Values from experiment

## Cu0.325Ti0.675 (amorphous, melt-spun ribbon, from low-temperature T^3 term, calorimetric)
Measured results
Debye temperature: 323 K